Values from experiment

Experiment gives K (Im-3m, bcc, for K, 221 to 334 K) a diffusion prefactor D0 of 0.16 cm²/s.
Experiments find that Ni (for H, 433 to 773 K) has a diffusion prefactor D0 of 0.011 cm²/s.
Experiment gives AgI (powder, γ, pressed powder, for Ag, 293 to 420 K) a diffusion prefactor D0 of 0.0005 cm²/s.
Experiments find that Tl (β, self-diffusion, for Tl) has a diffusion prefactor D0 of 0.7 cm²/s.
Experiments find that CaCO3 (for C, 879 to 1121 K) has a diffusion prefactor D0 of 0.00045 cm²/s.
Experiment gives Au (bulk self-diffusion, from surface step fluctuations, for Au) a diffusion prefactor D0 of 0.06 cm²/s.
Experiment gives Ge (for Cu, 1023 to 1173 K) a diffusion prefactor D0 of 0.00019 cm²/s.
Experiment gives Fe0.9165Si0.0835 (α, chemical interdiffusion, for Si, 1173 to 1373 K) a diffusion prefactor D0 of 1.8 cm²/s.
Experiments find that Fe (bcc, Arrhenius fit to two measured temperatures, for C, 773 to 1173 K) has a diffusion prefactor D0 of 0.0062 cm²/s.
Experiments find that Pd (fcc, for Pd) has a diffusion prefactor D0 of 0.2 cm²/s.
Experiment gives V (for O) a diffusion prefactor D0 of 0.013 cm²/s.
Experiment gives Si (substitutional C, effective diffusivity from C indiffusion, for C) a diffusion prefactor D0 of 1.9 cm²/s.
Experiments find that InAs (for Te) has a diffusion prefactor D0 of 3.43e-05 cm²/s.
Experiment gives FePt (P4/mmm, L1_0, for Fe, in the basal plane, 773 to 873 K) a diffusion prefactor D0 of 3.45e-09 cm²/s.
Experiments find that Sn (I41/amd, white tin, for Cu, along a) has a diffusion prefactor D0 of 0.0024 cm²/s.
Experiments find that Si (for Co, 1033 to 1373 K) has a diffusion prefactor D0 of 0.0009 cm²/s.
Experiment gives Ge (slow component, for Ag, 1073 to 1173 K) a diffusion prefactor D0 of 0.04 cm²/s.
Experiment gives Hf (α, sample contains 2.1% Zr, for Hf, along c, 1493 to 1883 K) a diffusion prefactor D0 of 0.86 cm²/s.
Experiments find that Fe0.904Ni0.096 (for Fe, 1173 to 1473 K) has a diffusion prefactor D0 of 0.0025 cm²/s.
Experiments find that Nb0.80U0.20 (polycrystal, for Nb, 1823 to 2073 K) has a diffusion prefactor D0 of 1.1 cm²/s.
Experiment gives Ni (for Au, 1200 to 1400 K) a diffusion prefactor D0 of 2 cm²/s.
Experiment gives Te (for Te, in the basal plane, 578 to 673 K) a diffusion prefactor D0 of 39100 cm²/s.
Experiment gives Ti (polycrystal, β, higher-energy term of two listed, for Mo, 1173 to 1873 K) a diffusion prefactor D0 of 20 cm²/s.
Experiment gives UO2.063 (powder, for O, 593 to 773 K) a diffusion prefactor D0 of 0.0021 cm²/s.
Experiments find that Ge (for Sb) has a diffusion prefactor D0 of 3.2 cm²/s.
Experiments find that GaAs (dependent on As pressure, for Mn) has a diffusion prefactor D0 of 0.65 cm²/s.
Experiment gives Al0.18Fe0.82 (polycrystal, α, ferromagnetic state, for Fe, 816 to 953 K) a diffusion prefactor D0 of 0.01 cm²/s.
Experiments find that Ir0.24W0.76 (σ, interdiffusion; nonlinear Arrhenius plot, highest temperatures only, for Ir) has a diffusion prefactor D0 of 2.4e-06 cm²/s.
Experiment gives Fe0.951Mn0.049 (polycrystal, for Fe, 1263 to 1573 K) a diffusion prefactor D0 of 0.066 cm²/s.
Experiment gives Ti (polycrystal, β, first term (A1) of two-exponential fit, for Co, 1183 to 1923 K) a diffusion prefactor D0 of 2 cm²/s.
Experiments find that Sn (I41/amd, white tin, for Au, along c) has a diffusion prefactor D0 of 0.0058 cm²/s.
Experiment gives Au (for Au) a diffusion prefactor D0 of 0.02 cm²/s.